Reported measurements

According to lab measurements, FeCO3 (for Fe, 4.2 K) has a hyperfine field of 172 kOe.
According to lab measurements, Fe5C2 (chi carbide, monoclinic Mn5C2 type, site I, for Fe, 298 K) has a hyperfine field of 222 kOe.
According to lab measurements, Mn2Sn (approximate, from approximate frequency, for Mn, 82 K) has a hyperfine field of 237 kOe.
According to lab measurements, EuSO4 (saturation value, Eu2+, Eu-151, for Eu) has a hyperfine field of 324 kOe.
In the laboratory, FeOOH (powder, goethite, mineral in coal, gamma-irradiated 1800 Gy, for Fe, 90 K) shows a hyperfine field of 481.3 kOe.
In the laboratory, Ni3Ga (dilute Fe impurity on Ga (A) site, saturation value extrapolated to zero Fe concentration, for Fe) shows a hyperfine field of 223 kOe.
In the laboratory, FeGe (cubic, for Fe, 80 K) shows a hyperfine field of 110 kOe.
In the laboratory, FeCl2(H2O)2 (for Fe) shows a hyperfine field of 260 kOe.
According to lab measurements, Eu (negative sign, for Eu) has a hyperfine field of 265 kOe.
According to lab measurements, Fe79P13B8 (amorphous, average over field distribution, for Fe, 300 K) has a hyperfine field of 247 kOe.
In the laboratory, EuB6 (for Eu, 4.2 K) shows a hyperfine field of 262 kOe.
According to lab measurements, InMnNi2 (at 119Sn probe, for Sn, 77 K) has a hyperfine field of 109 kOe.
In the laboratory, FeN0.116 (martensite, Fe site, 2nd neighbour of N, for Fe, 80 K) shows a hyperfine field of 346 kOe.
In the laboratory, Au4V (for Au) shows a hyperfine field of 185 kOe.
In the laboratory, Fe4N (γ', one of three Fe subspectra, for Fe) shows a hyperfine field of 216 kOe.
In the laboratory, Fe2O3 (γ, Fe3+, for Fe, 298 K) shows a hyperfine field of 496 kOe.
In the laboratory, CoAl0.1Fe1.9O4 (Fd-3m, spinel, octahedral B site, for Fe, 298 K) shows a hyperfine field of 514 kOe.
In the laboratory, CoF3 (dilute Fe3+ impurity from 57Co decay, for Fe, 94 K) shows a hyperfine field of 613 kOe.
In the laboratory, Fe (at dilute 178Hf impurity nuclei in iron metal, for Hf, 77 K) shows a hyperfine field of 630 kOe.
According to lab measurements, Fe3C (Pnma, cementite (θ), extracted from tempered Fe-C-Si alloy, for Fe, 298 K) has a hyperfine field of 208 kOe.
In the laboratory, Eu0.08Yb0.92 (saturation value, for Eu) shows a hyperfine field of 160 kOe.
In the laboratory, YFeO3 (for Fe, 293 K) shows a hyperfine field of 512 kOe.
In the laboratory, FeGe (C2/m, monoclinic (CoGe type), 4i site, for Fe, 20 K) shows a hyperfine field of 201 kOe.
In the laboratory, Yb6Fe23 (Fm-3m, Th6Mn23 type, b site, for Fe, 4.2 K) shows a hyperfine field of 355 kOe.
In the laboratory, FeOOH (powder, goethite, mineral in coal, gamma-irradiated 284 Gy, for Fe, 90 K) shows a hyperfine field of 482.5 kOe.
According to lab measurements, AlNi3 (at dilute 57Fe from 57Co doped in the host, for Fe, 4.2 K) has a hyperfine field of 227 kOe.
According to lab measurements, Fe3O4 (Fd-3m, magnetite, octahedral B site, for Fe, 300 K) has a hyperfine field of 450 kOe.
In the laboratory, Fe7S8 (monoclinic, ordered vacancies, A1 and A2 sites, for Fe, 298 K) shows a hyperfine field of 298 kOe.
In the laboratory, FeF3 (for Fe, 300 K) shows a hyperfine field of 408 kOe.
In the laboratory, Fe0.52Rh0.48 (Fe(I) site, for Fe, 298 K) shows a hyperfine field of 277 kOe.
According to lab measurements, Fe2O3 (maghemite (γ, spinel), tetrahedral (A) site, for Fe) has a hyperfine field of 488 kOe.
According to lab measurements, Fe (Im-3m, α, bcc, single site, eight Fe nearest neighbours, for Fe) has a hyperfine field of 330 kOe.